Laboratory data

TiC (face-centred cubic) by measurement -> microindentation hardness 3200 kgf/mm²
ZrSi2 (Cmcm, C49, 50 g load) by measurement -> microindentation hardness 1030 kgf/mm²
Ni3B by measurement -> microindentation hardness 1190 kgf/mm²
W2B5 (hexagonal) by measurement -> microindentation hardness 2700 kgf/mm²
TaAl3 (tetragonal) by measurement -> microindentation hardness 260 kgf/mm²
Cr7C3 (load 50 g) by measurement -> microindentation hardness 1340 kgf/mm²
UAl3 (60 g load) by measurement -> microindentation hardness 265 kgf/mm²
AlN (P63mc, wurtzite) by measurement -> microindentation hardness 1230 kgf/mm²
NbC by measurement -> microindentation hardness 1960 kgf/mm²
ZnSe (zinc blende, 20 g load) by measurement -> microindentation hardness 137 kgf/mm²
HfB2 by measurement -> microindentation hardness 2900 kgf/mm²
Cu2SnTe3 (B3) by measurement -> microindentation hardness 201 kgf/mm²